Measured properties

- La0.72Sr2.28Mn2O7 (powder, n=2 Ruddlesden-Popper, A-type, moments in a-b plane): magnetic order (experimental) antiferromagnetic
- SmPt2Si2 (zero field, part of Sm ions remain paramagnetic): magnetic order (experimental) antiferromagnetic
- GdCo2Fe2B: magnetic order (experimental) ferrimagnetic
- DyNiO3 (orthorhombic): magnetic order (experimental) antiferromagnetic
- Er2Fe9Co5B: magnetic order (experimental) ferrimagnetic
- PuPt3 (Pm-3m, AuCu3 type): magnetic order (experimental) antiferromagnetic
- La2Fe14B: magnetic order (experimental) ferromagnetic
- DyFeO3 (Pnma, orthorhombic perovskite, Fe sublattice): magnetic order (experimental) antiferromagnetic
- Dy0.3Er0.7CrO3 (below 5.9 K; weakly ferromagnetic from 5.9 K to TN): magnetic order (experimental) antiferromagnetic
- Bi1.9Cr0.1Se3 (film, 50 quintuple layer MBE film): magnetic order (experimental) ferromagnetic
- Fe2O3 (R-3c, hematite, below Morin temperature of about 260 K): magnetic order (experimental) antiferromagnetic
- MnGa2O4 (cubic spinel): magnetic order (experimental) antiferromagnetic
- GdTe (Fm-3m): magnetic order (experimental) antiferromagnetic
- In0.98Mn0.02As (film): magnetic order (experimental) ferromagnetic
- Fe2SiO4 (Pnma, fayalite, canted structure, collinear at 50 K, 10 K): magnetic order (experimental) antiferromagnetic
- CaFe12O19 (P63/mmc, magnetoplumbite (M)): magnetic order (experimental) ferrimagnetic
- YMnO3 (three sublattices rotated by 120 degrees): magnetic order (experimental) antiferromagnetic
- FeTe (double-stripe order): magnetic order (experimental) antiferromagnetic
- Fe2O3 (R-3c, hematite (α, corundum type), spins along [001] below -20 C; weak ferromagnet above): magnetic order (experimental) antiferromagnetic
- MnO (rock-salt, type II fcc order, rhombohedrally distorted below Neel temperature): magnetic order (experimental) antiferromagnetic
- Fe80P16B1C3 (amorphous): magnetic order (experimental) ferromagnetic
- NiO (f.c.c.): magnetic order (experimental) antiferromagnetic
- Mn3N2 (film, film on MgO(001)): magnetic order (experimental) antiferromagnetic
- CrAu4: magnetic order (experimental) antiferromagnetic
- BiFeO3 (R3c, rhombohedral R3c, canted): magnetic order (experimental) antiferromagnetic
- Cr0.935Fe0.065 (polycrystal, commensurate, Fe atoms clustered): magnetic order (experimental) antiferromagnetic
- Fe2CrAl (Pm-3m, polycrystal, B2, arc-melted, chemically disordered): magnetic order (experimental) ferromagnetic
- CoFe2O4 (inverse spinel): magnetic order (experimental) ferrimagnetic
- La0.4Sr0.6MnO3 (ceramic): magnetic order (experimental) antiferromagnetic
- MnS (fcc magnetic-ion lattice): magnetic order (experimental) antiferromagnetic
- DyRu2Si2: magnetic order (experimental) antiferromagnetic
- Dy (P63/mmc, hcp): magnetic order (experimental) ferromagnetic